ZnS (component 11, unclamped, at 10 kHz, 298 K) was studied experimentally, and its static permittivity equals 8.37.

Al2O3 (ceramic, at 1 MHz, 99.9% pure, 298 K) was studied experimentally, and its static permittivity equals 10.1.

Ta2O5 (film, at 100 kHz, crystalline, annealed at 650 C) was studied experimentally, and its static permittivity equals 45.6.

GaN (hexagonal, point group 6mm, in the basal plane) was studied experimentally, and its static permittivity equals 9.5.

C (film, diamond, CVD film on metal, approximate, at 1 MHz and 35 GHz) was studied experimentally, and its static permittivity equals 6.

As measured, Ba0.4Sr0.6TiO3 (film, at 1 MHz, as-deposited on MgO, 300 K) is found to have a static permittivity of 2620.

LiGaO2 (effective value for high-frequency thickness-mode transducer, along b) was studied experimentally, and its static permittivity equals 6.

BaLa4Ti4O15 (ceramic, textured, microwave frequency) was studied experimentally, and its static permittivity equals 53.

CaO (298 K) was studied experimentally, and its static permittivity equals 11.95.

PbTe (low-frequency limit) was studied experimentally, and its static permittivity equals 380.

BeO (ceramic, at 1 kHz, 298 K) was studied experimentally, and its static permittivity equals 6.9.

SrAl0.5Nb0.5O3 (cubic perovskite, at 10 kHz, 90 K) was studied experimentally, and its static permittivity equals 18.7.